{"formula": "Al13Co4 (τ2-Al13Co4)", "source": "measured", "unit cell": "a = 39.9 Å, b = 8.1 Å, c = 32.2 Å"}
{"formula": "W0.62C0.38 (Fm-3m, γ, NaCl type, at 38 at% C)", "source": "measured", "unit cell": "a = 4.22 Å"}
{"formula": "Al2O3 (ι, orthorhombic)", "source": "measured", "unit cell": "c = 2.87 Å"}
{"formula": "Hg3Pb16Sb18S46 (marrucciite, monoclinic)", "source": "measured", "unit cell": "b = 4.12 Å"}
{"formula": "In3Fe3CuO10 (R-3m, (3,1)-type)", "source": "measured", "unit cell": "a = 3.34 Å, c = 61.81 Å"}
{"formula": "WB (orthorhombic)", "source": "measured", "unit cell": "a = 3.19 Å"}
{"formula": "HfAu3 (TiCu3 type, orthorhombic)", "source": "measured", "unit cell": "a = 6.01 Å"}
{"formula": "Nb3Rh (Pm-3n, A15)", "source": "measured", "unit cell": "a = 5.14 Å"}
{"formula": "C60 (fullerene, 300 K)", "source": "measured", "unit cell": "a = 14.15 Å"}
{"formula": "VB2 (P6/mmm, C32 (AlB2 type))", "source": "measured", "unit cell": "a = 3 Å, c = 3.06 Å"}
{"formula": "Cu2CdSiS4 (orthorhombic)", "source": "measured", "unit cell": "a = 7.6 Å"}
{"formula": "SmPdTl (P-62m, Fe2P type)", "source": "measured", "unit cell": "a = 7.79 Å, c = 3.84 Å"}